Laboratory data

As measured, Re (P63/mmc, hcp) is found to have a cohesive energy of 782.93 kJ/mol.